Experimental results

- UO2 (uraninite, natural mineral): density (experimental) 10.6 g/cm³
- MgCr2O4 (Fd-3m, spinel, given as specific gravity): density (experimental) 4.43 g/cm³